The bandgap is 0 eV for Nb₃Sn₂, 0 eV for Nb₃Pt, 3.6 eV for KTa0.5Nb0.5O3 and 3.1 eV for SbNbO₄.